formula, source, reflectance [%]
"HgS (at 400 nm, cinnabar, R2, higher of two polarisations)", experimental, 38
"BaTiO3 (at 350 nm, mainly polished surfaces, 298 K)", experimental, 26
"MgAl2O4 (at 400 nm, spinel, natural mineral, mean of measurements)", experimental, 7.4
FeS2 (pyrite), experimental, 54
"Al (at 206.6 nm, 298 K)", experimental, 93
Na (at 413 nm), experimental, 92
"Bi4S3 (R-3m, at 580 nm, ikunolite, R1, polished section, natural mineral with some Se)", experimental, 45
"NiTe2 (P-3m1, at 640 nm, melonite, R1 of bireflectance pair, polished section)", experimental, 65
"MoS2 (P63/mmc, 2H molybdenite, visible, in the basal plane)", experimental, 33
"AgCl (at 83000 nm, residual-ray band)", experimental, 49
"CuInS2 (at 400 nm, roquesite, R2, polished section)", experimental, 27
Ni (at 2480 nm), experimental, 86
"FeTiO3 (at 470 nm, ilmenite, natural mineral, in the basal plane)", experimental, 21
"TiO2 (P42/mnm, at 700 nm, rutile, maximum)", experimental, 22
"MoO2 (film, at 2700 nm, CVD from carbonyl, slightly rough surface)", experimental, 51
"Ni (polished ore mineral, visible light, rounded)", experimental, 63